As measured, U (Cmcm, α) is found to have a bulk modulus of 115 GPa.

As measured, SiC (ceramic, armour-grade tile, density 3.155 g/cm3) is found to have a bulk modulus of 214 GPa.

SrCl2 (Fm-3m, fluorite, adiabatic, from single-crystal constants, 300 K) was studied experimentally, and its bulk modulus equals 33.5 GPa.

Y (hexagonal) was studied experimentally, and its bulk modulus equals 41.2 GPa.

As measured, RbBr (from single-crystal elastic constants, 300 K) is found to have a bulk modulus of 13.8 GPa.

Al (99.99% purity, 293 K) was studied experimentally, and its bulk modulus equals 75.5 GPa.

Zn2Si2O6 (P21/c, clinopyroxene P21/c, high-pressure phase) was studied experimentally, and its bulk modulus equals 68 GPa.

Si (298 K) was studied experimentally, and its bulk modulus equals 97.89 GPa.

Y (298 K) was studied experimentally, and its bulk modulus equals 41.2 GPa.

As measured, MgO (adiabatic, from single-crystal elastic constants, 800 K) is found to have a bulk modulus of 153.6 GPa.

As measured, Pt (298 K) is found to have a bulk modulus of 277 GPa.

As measured, NaAlSi2O6 (isothermal; approximate composition) is found to have a bulk modulus of 125 GPa.

As measured, NaF is found to have a bulk modulus of 46.5 GPa.

NaF (villiaumite) was studied experimentally, and its bulk modulus equals 46.4 GPa.

As measured, LiBr (Fm-3m, NaCl structure) is found to have a bulk modulus of 23.52 GPa.

As measured, MgAl2O4 (adiabatic, 500 K) is found to have a bulk modulus of 203.9 GPa.